Experimental results

Fe0.552Ni0.448 (polycrystal, 293 K) was studied experimentally, and its saturation magnetostriction equals 25.4 10⁻⁶.
As measured, Y3Fe5O12 (along [100], 298 K) is found to have a saturation magnetostriction of -1.4 10⁻⁶.